LuBa2Cu3O7 (film, O7-δ, probably slightly oxygen deficient, 300 nm film on CeO2-buffered sapphire) was studied experimentally, and its superconducting temperature equals 89 K.

B4ErRh4 (B4LuRh4 type (oC108)) was studied experimentally, and its superconducting temperature equals 4.3 K.

As measured, (Cu0.5C0.5)2Ba3Ca3Cu4O13 (P4/mmm, highest Tc) is found to have a superconducting temperature of 113 K.

U2PtC2 was studied experimentally, and its superconducting temperature equals 1.47 K.

As measured, InSb (Fm-3m, NaCl type, high-pressure phase at 1 bar, made from amorphous InSb at 15 kbar) is found to have a superconducting temperature of 3.4 K.

As measured, TmBa2Cu3O6.9 (approximate oxygen content) is found to have a superconducting temperature of 91 K.

As measured, Cu0.08TiSe2 is found to have a superconducting temperature of 4.15 K.

Tl0.5Pb0.5Sr2CaCu2O7 (P4/mmm, tetragonal) was studied experimentally, and its superconducting temperature equals 85 K.